Experimental results

compound	reflectance (experimental) [%]
Cu31S16 (P21/c, at 580 nm, djurleite, R1, lower of two polarisation values)	28
Pb9As13S28 (P21, at 580 nm, liveingite, R2, maximum for polarised light)	38
Pd2SnCu (Pmmm, at 440 nm, cabriite, R1, polarised, natural mineral)	42
PbS (galena, green light)	43
TlAsS2 (P21/c, at 580 nm, lorandite, R2, maximum of anisotropic pair)	28
Cu5AgPbS4 (at 700 nm, furutobeite, R2 polarisation)	36
MnWO4 (P2/c, at 589 nm, hübnerite, higher of two polarisations)	16
PbCuAsS3 (Pmn21, at 400 nm, seligmannite, R1 polarisation)	35